Measured properties

Experiment gives Mg65Cu25Gd10 (amorphous) a Young's modulus of 50.6 GPa. Experiment gives Co (dense planes) a Young's modulus of 210 GPa. Experiments find that Ho (P63/mmc, hcp, 300 K) has a Young's modulus of 65.2 GPa. Experiment gives C (amorphous, film, diamond-like carbon, sputtered at room temperature, 100 W, on Al) a Young's modulus of 51.3 GPa. Experiments find that Al2O3 (ceramic, 99% Al2O3) has a Young's modulus of 375 GPa. Experiments find that Mo has a Young's modulus of 299 GPa. Experiment gives Si3N4 (ceramic, hot-pressed) a Young's modulus of 320 GPa. Experiment gives Ag (fibre or wire) a Young's modulus of 74 GPa. Experiments find that Si (film, polysilicon, phosphorus-doped, annealed at 1050 °C) has a Young's modulus of 174 GPa. Experiment gives C (amorphous, film, diamond-like carbon, deposited at 1e-1 Pa) a Young's modulus of 450 GPa. Experiments find that Al (polycrystal, cubic) has a Young's modulus of 70.5 GPa. Experiment gives Au (polycrystal, commercially pure, fine-grained, 298 K) a Young's modulus of 78 GPa.